Laboratory data

- ZnO (film, after annealing): optical gap (lab-measured) 3.26 eV
- WO3 (diffuse reflectance derivative fitting): optical gap (lab-measured) 2.71 eV
- SnS (nanosheets, diffuse reflectance and PL): optical gap (lab-measured) 1.49 eV
- Sr(PO3)2 (amorphous, metaphosphate glass, thin sample, edge at 180 nm, VUV transmission edge): optical gap (lab-measured) 6.8 eV